Task: give the experimental result for CsLa(SO4)2(H2O)4 (P21/c, at 665 nm, middle principal value).
Answer: refractive index 1.54

Task: give the experimental result for Ba2NaNb5O15 (at 532 nm, orthorhombic, tungsten bronze type, along c).
Answer: refractive index 2.2502

Q: What refractive index has been measured for CuF2(H2O)2 (C2/m, at 589 nm, monoclinic, greatest principal value)?
A: 1.534.

Task: give the experimental result for GaAs (F-43m, zincblende).
Answer: refractive index 3.66

Task: give the experimental result for CsI (at 633 nm).
Answer: refractive index 1.781

Task: give the experimental result for CaPd(CN)4(H2O)5 (at 591 nm, orthorhombic, least principal value).
Answer: refractive index 1.539

Q: What refractive index has been measured for Li2Pt(CN)6 (least principal value)?
A: 1.502.

Q: What refractive index has been measured for Nb (at 488 nm)?
A: 2.83.

Task: give the experimental result for TiO2 (at 1530 nm, along c).
Answer: refractive index 2.71

Task: give the experimental result for Sb2S3 (at 1550 nm, crystalline state).
Answer: refractive index 3.308

Task: give the experimental result for Ca3Al2O6(H2O)11 (at 589 nm, along c).
Answer: refractive index 1.51

Task: give the experimental result for GaP.
Answer: refractive index 2.9